Reported measurements

Sc3Ni4Ge4 (Gd6Cu8Ge8 type) by measurement -> unit cell a = 12.91 Å, b = 6.598 Å, c = 3.908 Å